Laboratory data

formula	Young's modulus (measured) [GPa]
C (polycrystal, graphite, pyrolytic graphite, in the basal plane, 2477 K)	14
Al (fcc, derived from single-crystal elastic constants, along [210])	69.1
Si (film, polycrystalline LPCVD film, 500 nm grains)	164
SiO2 (amorphous, fiber)	73.5
Zr (293 K)	88.26
Cr	294
Ta (cubic, 298 K)	183.69
Al2O3 (whisker, representative value)	427
ZnO	112
SiC (ceramic, α, sintered, 298 K)	405
Mo (298 K)	327
SiO2 (amorphous, fused quartz)	69.637
HfC	414
NaCl (Fm-3m, rock salt)	40
Cu (storage modulus, DMA reference material, 172 K)	116
Cu (polycrystal, wrought, deoxidized, hard, in tension)	110